Researchers measured FeSe0.5Te0.5 and found that its superconducting temperature is 14 K. When Nb3Sn2V3 (Pm-3n, A15) is measured, the superconducting temperature is 7.4 K. When HgBa2Ca2Cu3O8.5 (nominal oxygen content) is measured, the superconducting temperature is 134 K. Researchers measured Bi2Sr2PrCu2O8 (onset, approximate; oxygen-annealed) and found that its superconducting temperature is 15 K.